formula, source, melting point [°C]
PF2(NCO) (approximate), lab-measured, -108